MnSnF6(H2O)6 (R-3) by measurement -> density 2.306 g/cm³
HfV2 (Fd-3m, Laves C15) by measurement -> density 9.3 g/cm³
RbBr (Fm-3m, rock salt, 300 K) by measurement -> density 3.349 g/cm³
Tl (hexagonal) by measurement -> density 11.9 g/cm³